Measurements on GaAs (F-43m, zincblende, at the bandgap wavelength) yield a refractive index of 3.7. Measurements on Na3AlF6 (film, evaporated film) yield a refractive index of 1.4. By experiment, one obtains for SrTiO3 (at 486.1 nm, Verneuil boule) a refractive index of 2.5. Measurements on CuSO4(H2O)5 (at 589 nm, triclinic, middle principal value, 298 K) yield a refractive index of 1.5. Measurements on Au (film, at 400 nm, evaporated on glass, annealed or aged) yield a refractive index of 1.4. Measurements on P2O5 (at 589 nm, orthorhombic, greatest principal value) yield a refractive index of 1.6. Measurements on Zn(NH3)2Br2 (at 589 nm, least principal value) yield a refractive index of 1.6. By experiment, one obtains for ThAl(UO2)7(PO4)4O2(OH)5(H2O)15 (P-1, at 589 nm, althupite, triclinic, middle principal value) a refractive index of 1.7. By experiment, one obtains for CuUO4(H2O)2 (at 589 nm, middle principal value) a refractive index of 1.8. Measurements on Cu (at 578 nm, bulk copper) yield a refractive index of 0.33. By experiment, one obtains for In2O3 (film, at 620 nm, RF sputtered, at film-substrate interface) a refractive index of 2.1. Measurements on Na2S2O6(H2O)2 (at 589 nm, orthorhombic, middle principal value) yield a refractive index of 1.5. Measurements on Al2O3 (at 589 nm, α, greatest principal value) yield a refractive index of 1.8. By experiment, one obtains for BaCl2 (Pnma, at 589 nm, orthorhombic C23, greatest principal value) a refractive index of 1.7. By experiment, one obtains for Ca3Si(OH)6(SO4)(CO3)(H2O)12 (at 589 nm, thaumasite, in the basal plane) a refractive index of 1.5. By experiment, one obtains for InAs (at 563 nm, 298 K) a refractive index of 4.3. By experiment, one obtains for CoF3 (at 589 nm, middle principal value) a refractive index of 1.7. By experiment, one obtains for Ca(IO3)2(H2O) (at 589 nm, brüggenite, greatest principal value) a refractive index of 1.8. Measurements on KAlSi3O8 (at 589 nm, microcline, single value listed for anisotropic crystal) yield a refractive index of 1.5. By experiment, one obtains for CaZn2(PO4)2(H2O)2 (at 589 nm, parascholzite, greatest principal value) a refractive index of 1.6. Measurements on KBr (infrared optical material) yield a refractive index of 1.5. Measurements on PbO (Pbcm, at 671 nm, massicot (orthorhombic), greatest principal value) yield a refractive index of 2.7. By experiment, one obtains for PbSbO2Cl (at 671 nm, least principal value) a refractive index of 2.3. By experiment, one obtains for MgAl2O4 (Fd-3m, spinel) a refractive index of 1.7.